As measured, BaHPO4 (at 589 nm, least principal value, 298 K) is found to have a refractive index of 1.6.
NaCaAlF6(H2O) (at 589 nm, least principal value) was studied experimentally, and its refractive index equals 1.4.
CdTe (at 903 nm, 298 K) was studied experimentally, and its refractive index equals 2.9.
Mn2NaSi3O8(OH) (P-1, at 589 nm, serandite, least principal value) was studied experimentally, and its refractive index equals 1.7.
Na2Mg4Mn12As2Si12O43(OH)6 (at 589 nm, johninnesite, greatest principal value) was studied experimentally, and its refractive index equals 1.7.
As measured, HIO3 (at 1600 nm, α, least principal value, 293 K) is found to have a refractive index of 1.8.
SnO2 (average index) was studied experimentally, and its refractive index equals 2.
As measured, CdSe (at 10000 nm, along c, 298 K) is found to have a refractive index of 2.4.
NaClO4 (at 589 nm, greatest principal value, 298 K) was studied experimentally, and its refractive index equals 1.5.
CaSi2AlGaO8 (at 589 nm, greatest principal value) was studied experimentally, and its refractive index equals 1.6.
Au (at 550 nm) was studied experimentally, and its refractive index equals 0.25.
As measured, Na3AlF6 (at 589 nm, cryolite, average over directions) is found to have a refractive index of 1.3.
Na2ZrSi2O7 (at 589 nm, parakeldyshite, middle principal value) was studied experimentally, and its refractive index equals 1.7.
SiO2 (at 2324 nm, quartz, in the basal plane) was studied experimentally, and its refractive index equals 1.5.
As measured, NaH2PO4(H2O)2 (at 589 nm, orthorhombic, least principal value) is found to have a refractive index of 1.4.
As measured, LiI (Fm-3m, rocksalt) is found to have a refractive index of 1.9.